formula, source, refractive index
"TiO2 (P42/mnm, at 691 nm, rutile, along c, 298 K)", lab-measured, 2.8